Measurements on PbIn2S4 (monoclinic) yield a unit cell of a = 12.67 Å, b = 3.98 Å, c = 14.35 Å.

Measurements on Ag4K6P10O30(H2O)10 yield a unit cell of a = 14.27 Å, b = 7.3 Å, c = 10.32 Å.

Measurements on AgHgAsS3 (laffittite, alternative monoclinic cell, beta about 119 deg) yield a unit cell of a = 6.57 Å, b = 14.02 Å, c = 6.39 Å.

By experiment, one obtains for Bi2Fe4O9 (ceramic, orthorhombic Pbam, 298 K) a unit cell of a = 7.94 Å, b = 8.42 Å, c = 5.99 Å.

Measurements on VO2 (I4/m, VO2 (A_H)) yield a unit cell of a = 8.48 Å, c = 3.82 Å.

Measurements on (NH4)3P3O6S3 yield a unit cell of a = 12.45 Å, b = 12.76 Å, c = 8.15 Å.

By experiment, one obtains for AlB2 (hexagonal) a unit cell of c = 3.25 Å.

By experiment, one obtains for Hg3Sb2I4 (tetragonal) a unit cell of a = 21.22 Å, c = 8.09 Å.

By experiment, one obtains for PrRh1.33Sn4.33 (PrRh1.33Sn4.33 type) a unit cell of a = 9.69 Å.

Measurements on YMo6Se8 (R-3, rhombohedral, hexagonal axes) yield a unit cell of a = 9.43 Å, c = 11.78 Å.

By experiment, one obtains for Mn(NH3)6(BF4)2 (Fm-3m, K2PtCl6 type) a unit cell of a = 11.37 Å.

By experiment, one obtains for CeC2 (I4/mmm, C11) a unit cell of a = 3.89 Å, c = 6.49 Å.

Measurements on YAl3(BO3)4 (trigonal) yield a unit cell of a = 9.29 Å, c = 7.23 Å.

Measurements on BaSnO3 (cubic) yield a unit cell of a = 4.11 Å.

By experiment, one obtains for PdSb (P63/mmc, NiAs type (B8)) a unit cell of a = 4.08 Å, c = 5.59 Å.

By experiment, one obtains for PbMo6Cl14 (Pn-3) a unit cell of a = 12.95 Å.